Reported measurements

Experiments find that Au (film, at 500 nm, evaporated) has a reflectance of 47.7 %.
Experiment gives Al (film, at 650 nm, freshly evaporated mirror coating, normal incidence) a reflectance of 90.5 %.
Experiments find that AgTe (at 586 nm, empressite, natural mineral, mean over grains and orientations) has a reflectance of 47 %.
Experiments find that Cu12Sb4S13 (at 546 nm, tetrahedrite) has a reflectance of 32.2 %.
Experiment gives NiAs2 (at 546 nm, pararammelsbergite, R2, maximum polarised reflectance in air) a reflectance of 59.7 %.
Experiments find that Cu7Te5 (at 640 nm, rickardite, R2 polarisation) has a reflectance of 24.8 %.
Experiment gives Bi4Se2S (R-3m, at 580 nm, laitakarite, R2, higher of two polarised values) a reflectance of 52.8 %.
Experiments find that Ni9Sb2S8 (P4/mmm, at 640 nm, tučekite, R2, polished section, natural mineral with minor Fe, Co) has a reflectance of 51.4 %.
Experiments find that Bi (R-3m, at 640 nm, R1, lower of two polarisations) has a reflectance of 67.7 %.
Experiment gives MnWO4 (P2/c, at 589 nm, hübnerite, lower of two polarisations) a reflectance of 13.65 %.
Experiments find that Cu3AsS4 (Pmn21, enargite, green light, least principal value) has a reflectance of 24.28 %.
Experiments find that Os (at 625 nm, native osmium, natural mineral, mean over measurements, unpolarised, in air) has a reflectance of 61.1 %.
Experiment gives Bi4S3 (R-3m, at 580 nm, ikunolite, R1, polished section, natural mineral with some Se) a reflectance of 44.9 %.
Experiment gives Cu2FeSn3S8 (at 520 nm, rhodostannite, mean reflectance of anisotropic mineral) a reflectance of 27.8 %.
Experiment gives Ni (in air, visible light, rounded) a reflectance of 63 %.
Experiment gives Rh (film, at 220 nm, freshly evaporated mirror coating) a reflectance of 57.8 %.
Experiment gives Ag3Pb6Sb11S24 (P21/c, at 700 nm, ramdohrite, R1, lower of two polarised values) a reflectance of 32 %.
Experiment gives Al (film, at 380 nm) a reflectance of 92.6 %.
Experiments find that Hf (at 1240 nm, in the basal plane) has a reflectance of 60.2 %.
Experiments find that Mg (at 7000 nm) has a reflectance of 91 %.
Experiment gives CuSe (P63/mmc, at 400 nm, klockmannite, R2, higher of the anisotropic pair) a reflectance of 43.7 %.
Experiment gives Ni (at 600 nm, thick layer) a reflectance of 65 %.
Experiment gives Au (at 800 nm, thick layer) a reflectance of 95 %.
Experiment gives V (at 1239.8 nm) a reflectance of 73 %.
Experiment gives FeAs2 (Pnnm, at 400 nm, loellingite, R1, polarised, natural mineral) a reflectance of 49.2 %.
Experiments find that Fe3O4 (magnetite, in air) has a reflectance of 20.8 %.
Experiment gives CuFeS2 (I-42d, at 640 nm, chalcopyrite, R2, higher of two polarisations) a reflectance of 41.6 %.
Experiments find that Rh (film, at 650 nm, freshly evaporated mirror coating, 293 K) has a reflectance of 81 %.
Experiments find that PdBi2 (C2/m, at 420 nm, froodite, R1, lower of two polarisations, natural mineral) has a reflectance of 50.7 %.
Experiment gives Mg0.9Fe0.1TiO3 (at 480 nm, geikielite, natural solid solution, 29.4 wt% MgO, in the basal plane) a reflectance of 14.85 %.
Experiment gives Pb22Sb26S61 (at 650 nm, launayite, R2, polished section) a reflectance of 35.5 %.
Experiment gives HgS (at 600 nm, cinnabar, minimum) a reflectance of 27 %.